Fe (for Zn, 1072 to 1169 K) by measurement -> activation energy of diffusion 2.72 eV
Fe (α, for H) by measurement -> activation energy of diffusion 0.08326 eV
InP (for Cd, 973 to 1173 K) by measurement -> activation energy of diffusion 0.72 eV
Cu (for O, 1073 to 1273 K) by measurement -> activation energy of diffusion 0.80658 eV
Co2TiO4 (spinel, for Co, 1273 to 1473 K) by measurement -> activation energy of diffusion 4.12 eV
Sn (for Sn) by measurement -> activation energy of diffusion 1.04 eV
Si (for S) by measurement -> activation energy of diffusion 1.8 eV
GaAs (implanted Be, SiO2 cap, low-concentration part of profile, for Be, 923 to 1123 K) by measurement -> activation energy of diffusion 1.84 eV
Pb (for Sn) by measurement -> activation energy of diffusion 1.0407 eV
Ag (self-diffusion, effective value from straight-line fit over whole temperature range, for Ag) by measurement -> activation energy of diffusion 1.86 eV
Ag2SO4 (β, for Ag, 373 to 703 K) by measurement -> activation energy of diffusion 0.58 eV
Cu (for Al) by measurement -> activation energy of diffusion 1.7432 eV
SiC (P63mc, film, 4H, effective diffusion coefficient, Al-doped above 1e20 cm-3, CVD epilayers, for Al, 1973 to 2273 K) by measurement -> activation energy of diffusion 4.8 eV
TaSi2 (amorphous, for P, 933 to 1183 K) by measurement -> activation energy of diffusion 0.76 eV
AgBr (dilute solution, for Na, 453 to 723 K) by measurement -> activation energy of diffusion 1.23 eV
NaF (for Li, 1003 to 1103 K) by measurement -> activation energy of diffusion 3 eV
Fe (γ, fcc, for Fe) by measurement -> activation energy of diffusion 2.9507 eV
Si (intrinsic diffusion, for Si) by measurement -> activation energy of diffusion 4.76 eV
NaCl (concentration-dependent diffusion, colloid formation, for Cd, 623 to 803 K) by measurement -> activation energy of diffusion 0.64 eV
U (α, for H, 723 to 923 K) by measurement -> activation energy of diffusion 0.28 eV
Mo (Im-3m, bcc, for Mo) by measurement -> activation energy of diffusion 4.7779 eV
Fe (Im-3m, α (bcc), ferromagnetic, for Fe) by measurement -> activation energy of diffusion 3 eV
K0.27Na0.73AlSi3O8 (alkali feldspar, in air, for Sr, along perpendicular to [010]) by measurement -> activation energy of diffusion 3.8763 eV
SiO2 (amorphous, for H2) by measurement -> activation energy of diffusion 0.69 eV